Reported measurements

## Bi2Sr1.27La0.73CuO6 (Bi2201, underdoped)
Measured results
superconducting temperature: 18 K

## Ti0.3Nb0.6Ta0.1 (cold-drawn wire)
Measured results
superconducting temperature: 9.6 K

## Mo0.105Re0.105Ru0.527Rh0.105Ti0.158 (hcp)
Measured results
superconducting temperature: 2.2 K

## Nb0.1Mo0.9 (bcc)
Measured results
superconducting temperature: 0.3 K

## LaBa2Cu3O7 (oxygen-deficient)
Measured results
superconducting temperature: 90 K

## Mo6S6I2 (Chevrel phase, rhombohedral)
Measured results
superconducting temperature: 14 K

## TlBa2Ca2Cu3O9 (P4/mmm, highest Tc)
Measured results
superconducting temperature: 130 K

## TaC0.99 (polycrystal)
Measured results
superconducting temperature: 9.7 K

## Ti0.10Zr0.40Nb0.50 (quenched)
Measured results
superconducting temperature: 9.8 K

## Pb (film, nominal value)
Measured results
superconducting temperature: 7.2 K

## Zr70Pd30 (amorphous, melt-extracted glassy ribbon)
Measured results
superconducting temperature: 2.53 K

## ZrBe13
Measured results
superconducting temperature: 1.3 K